Experimental results

formula & method & work function [eV] \\
\hline
VC (coating on tantalum, 17.5% combined C, 1603 to 1703 K) & experiment & 3.9 \\
K (photoelectric, photocathode table) & experiment & 2.2 \\